Reported measurements

Q: What microindentation hardness has been measured for GdB6 (load 100 g)?
A: 2300 kgf/mm².

Q: What microindentation hardness has been measured for TiC (50 g load, 293 K)?
A: 3200 kgf/mm².

Q: What microindentation hardness has been measured for AgGe2P3 (H50 microhardness)?
A: 615 kgf/mm².

Task: give the experimental result for WSi2 (100 g load).
Answer: microindentation hardness 1890 kgf/mm²

Q: What microindentation hardness has been measured for TiSi2 (orthorhombic)?
A: 870 kgf/mm².

Task: give the experimental result for La2S3 (cubic).
Answer: microindentation hardness 360 kgf/mm²

Task: give the experimental result for VC (film, deposited at 550 °C).
Answer: microindentation hardness 2350 kgf/mm²

Q: What microindentation hardness has been measured for Cr3C2 (D5_10)?
A: 2280 kgf/mm².

Q: What microindentation hardness has been measured for TiSi2 (ε, 100 g load, 293 K)?
A: 620 kgf/mm².

Q: What microindentation hardness has been measured for HfB2 (load 30 g)?
A: 2900 kgf/mm².

Q: What microindentation hardness has been measured for Cr3C2 (50-200 g load)?
A: 1300 kgf/mm².

Task: give the experimental result for KCl0.94Br0.06.
Answer: microindentation hardness 15 kgf/mm²